Laboratory data

formula	Young's modulus (experimental) [GPa]
LiF	86.49